[lab-measured] Zr (β, for U): diffusion prefactor D0 = 0.46 cm²/s
[lab-measured] Pb (Fm-3m, fcc, self-diffusion, for Pb): diffusion prefactor D0 = 0.89 cm²/s